Measurements on Ta2O5 yield a heat of fusion of 120 kJ/mol.

Measurements on Sn (I41/amd, A5) yield a heat of fusion of 7.1 kJ/mol.

By experiment, one obtains for Mg2Si a heat of fusion of 86 kJ/mol.

Measurements on Sb2O3 yield a heat of fusion of 54 kJ/mol.